compound & method & Curie temperature [K] \\
\hline
ErRh4B4 (onset of ferromagnetic order, suppresses superconductivity) & experiment & 0.9 \\
CrTa3S6 (P6322, polycrystal, ordering is long-period helimagnetic, ferromagnetic-like response) & experiment & 150 \\
GdNi (listed as T_C or temperature of peak magnetocaloric effect) & experiment & 71 \\
EuO (Fm-3m, rock-salt, bulk) & experiment & 69 \\
Sr2Fe0.92V0.08MoO6 (polycrystal, in 0.05 T; partial B-site antisite disorder) & experiment & 347 \\
Er & experiment & 18.2 \\
Nd2Fe12Si2B & experiment & 633 \\
NiS2 (onset of weak ferromagnetism within antiferromagnetic phase) & experiment & 30 \\
Ga0.94Mn0.06As (film, zincblende, optimized annealed thin film, nominal Mn doping) & experiment & 124 \\
Fe68Ru8Ga7Si17 & experiment & 850 \\
GdFe2 & experiment & 782 \\
MnFe2O4 (spinel) & experiment & 568 \\